The valence and conduction bands of Ga0.2In0.8P are separated by 1.54 eV. The conduction band of Zn2In2S5 lies 2.62 eV above its valence band. The accepted value for the band gap of ZnIn2S4 (hexagonal) is approximately 2.29 eV. The accepted value for the band gap of silver indium oxide is 1.92 eV.